Experimental results

Measurements on GaAs0.583P0.417 (polycrystal, at 1030 nm, Se- or Te-doped, n~1e18 cm-3, 87 K) yield a refractive index of 3.25.
Measurements on KAlSi3O8 (at 589 nm, microcline, triclinic, middle principal value) yield a refractive index of 1.525.
By experiment, one obtains for CaSO4 (anhydrite, orientation-averaged, visible, relative to air) a refractive index of 1.59.
Measurements on K2SO4 (at 589 nm, arcanite, single value listed for a biaxial crystal) yield a refractive index of 1.494.
By experiment, one obtains for NaCaB5O6(OH)6(H2O)5 (at 589 nm, ulexite, single value listed) a refractive index of 1.5.
By experiment, one obtains for Ba0.67Sr0.33Nb2O6 (at 1064.2 nm, along c) a refractive index of 2.21.
By experiment, one obtains for BeAlSiO4(OH) (at 589 nm, euclase, mean over polarisations) a refractive index of 1.66.
By experiment, one obtains for SiO2 (amorphous, at 9524 nm, vitreous silica, at 1050 cm-1, peak of n in Si-O-Si stretch band) a refractive index of 2.95.